compound, source, ferroelectric Curie temperature [°C]
Na0.5Bi4.5Ti4O15 (four-layer Aurivillius), lab-measured, 655
"Bi0.365Pb0.635Sc0.365Ti0.635O3 (ceramic, fine-grained, two-step sintered)", lab-measured, 446
"PbNb2O6 (tungsten bronze, orthorhombic)", lab-measured, 560
Ba0.67Sr0.33TiO3 (under 6 kV/cm dc bias), lab-measured, 24
LiTaO3 (melt Ta/Li ratio 0.95), lab-measured, 625
"Bi3.7Nd0.3Ti3O12 (ceramic, sintered at 1050 C)", lab-measured, 650
"BaZr0.15Ti0.85O3 (ceramic, permittivity maximum Tm, at 1 kHz)", lab-measured, 67
"Ba0.89Bi0.055K0.055TiO3 (ceramic, perovskite)", lab-measured, 160
"Bi0.46Na0.47K0.01Ba0.06Ti0.98Nb0.02O3 (ceramic, 001-textured 75%, Bi4Ti3O12 template)", lab-measured, 298
BaTiO3 (temperature where piezoelectricity is lost), lab-measured, 120
"Bi0.5Na0.5TiO3 (rhombohedral perovskite, approximate, relaxor ferroelectric)", lab-measured, 320
Ba0.75Bi8.32Ti7O27 (BiT-BBTi superlattice-structured (m=3 and m=4) layered perovskite), lab-measured, 540
"K0.5Bi4.5Ti4O15 (ceramic, Aurivillius, about 95% dense)", lab-measured, 555
"KNbO3 (perovskite, cubic to tetragonal, on cooling)", lab-measured, 450
"BaTiO3 (perovskite, cubic to tetragonal transition, approximate)", lab-measured, 134
Sr2NaNb5O15 (tungsten bronze), lab-measured, 270